YbTaO4 (4f, ionization energy from vacuum level, lower-energy peak, for Yb) by measurement -> core-level binding energy 15.7 eV
SiO2 (film, Si 2p, component for 180° angle, film on Si beyond 40 Å, for Si) by measurement -> core-level binding energy 102.55 eV
C3N4 (powder, graphitic, N 1s, sp2 N in C-N=C, nanosheet powder, adventitious C 1s at 284.8 eV, for N) by measurement -> core-level binding energy 398.1 eV
GaN (P63mc, film, wurtzite, 2p1/2, ultrathin printed film, for Ga) by measurement -> core-level binding energy 1144.8 eV
PdO (1s, C 1s = 284.6 eV reference, for O) by measurement -> core-level binding energy 530.1 eV
Cr (2p1/2, for Cr) by measurement -> core-level binding energy 583.6 eV
YBa2Cu3O6.5 (tetragonal, 4p, relative to Fermi level, for Y) by measurement -> core-level binding energy 24 eV
TiO2 (film, Ti 2p main peak maximum (2p3/2), laser-grown surface oxide on Ti, for Ti) by measurement -> core-level binding energy 458.6 eV
Ni2O3 (2p3/2, for Ni) by measurement -> core-level binding energy 855.7 eV
V (3p, for V) by measurement -> core-level binding energy 37 eV
Pb2P2S6 (5d5/2, C 1s at 285.0 eV, for Pb) by measurement -> core-level binding energy 19.5 eV
FeO (O 1s, for O) by measurement -> core-level binding energy 530.5 eV
KAlSi3O8 (P-1, microcline, 2p, natural mineral, for K) by measurement -> core-level binding energy 293.65 eV
Mg2Ni (2p3/2, relative to Fermi level, for Ni) by measurement -> core-level binding energy 852.7 eV
CaF2 (2s, for F) by measurement -> core-level binding energy 30 eV
ZnFe2O4 (2p1/2, for Zn) by measurement -> core-level binding energy 1044.6 eV
K3MoCl6 (Mo 3d5/2, for Mo) by measurement -> core-level binding energy 230 eV
Si2N2O (powder, 2p, for Si) by measurement -> core-level binding energy 101.7 eV
MoS2 (monolayer, 2p, undoped, for S) by measurement -> core-level binding energy 162.4 eV
Nd (5s, for Nd) by measurement -> core-level binding energy 38 eV
Cu (2p3/2, Mg Kα source, for Cu) by measurement -> core-level binding energy 932.62 eV
Cd (3d5/2, for Cd) by measurement -> core-level binding energy 405.3 eV
Tb (3p1/2, for Tb) by measurement -> core-level binding energy 1768 eV
MoS2 (2H, 3d5/2, bulk starting material, for Mo) by measurement -> core-level binding energy 229.1 eV